- ICl (298 K): standard entropy (experimental) 98 J/(mol K)
- Ca3(PO4)2 (β (low whitlockite), 298 K): standard entropy (experimental) 236 J/(mol K)
- Ba2TiO4 (298 K): standard entropy (experimental) 197 J/(mol K)
- W (298.15 K): standard entropy (experimental) 33 J/(mol K)
- S (monoclinic, 298.15 K): standard entropy (experimental) 32 J/(mol K)
- Hg2SO4 (298 K): standard entropy (experimental) 201 J/(mol K)
- Co2As (298 K): standard entropy (experimental) 96 J/(mol K)
- HgS (red, 298 K): standard entropy (experimental) 82 J/(mol K)
- Pd (298 K): standard entropy (experimental) 38 J/(mol K)
- Dy (298 K): standard entropy (experimental) 75 J/(mol K)
- MnBr2(H2O)4: standard entropy (experimental) 292 J/(mol K)
- Ga (I): standard entropy (experimental) 41 J/(mol K)